formula, source, superconducting temperature [K]
"Tl2Ba2Ca2Cu3O10 (I4/mmm, tetragonal, highest reported)", lab-measured, 125
"Cu45Zr55 (amorphous, metallic glass)", lab-measured, 1.2
Cd, lab-measured, 0.52
Nd1.86Ce0.14CuO4 (approximate composition), lab-measured, 25
"YBa2Cu3O6.3 (orthorhombic, approximate Tc and oxygen content, gettered anneal)", lab-measured, 30
RhTh, lab-measured, 0.36
"In3La (Pm-3m, L1_2)", lab-measured, 0.7
"YBa2Cu3O7 (film, (001)-oriented film, zero resistance)", lab-measured, 90
"Nb0.37Ti0.63 (53 wt% Nb, 47 wt% Ti)", lab-measured, 9
"Zn (polycrystal, hexagonal)", lab-measured, 0.84
"BaPt3.5Au0.5Ge12 (filled skutterudite, in 2 mT field)", lab-measured, 5.3
Nb0.9834H0.0166 (H dissolved in Nb), lab-measured, 9
"Y0.5La0.125Sm0.125Dy0.125Er0.125Ba2Cu3O7 (polycrystal, oxygen content 7-δ, nominal composition)", lab-measured, 92
La1.85Ba0.15CuO4 (approximate composition and value), lab-measured, 35
YBa2Cu3O6.6 (powder), lab-measured, 61
"Zr75Rh25 (amorphous, liquid-quenched metallic glass)", lab-measured, 4.5
"Ba0.6K0.4BiO3 (perovskite, approximate value)", lab-measured, 30
"GdBaSrCu3O7 (ceramic, tetragonal, nominal oxygen content near 7, transition width 10 K)", lab-measured, 72
"Ta3Si (Pm-3n, A15, made by explosive compression)", lab-measured, 8.6
LaMo6Se8 (Chevrel), lab-measured, 11
"YOsB2 (LuRuB2 type, oP16)", lab-measured, 2.2
"La1.3Sr0.7Ca0.5Y0.5Cu2O6 (I4/mmm, ceramic, 326 structure, tetragonal, onset, nominal composition, O2-HIP annealed)", lab-measured, 39
"SrTiO3 (2e+18 carriers per cm³, oxygen-deficient, approximate value)", lab-measured, 0.01
"Bi2Sr2CaCu2O8 (tetragonal, 2212)", lab-measured, 84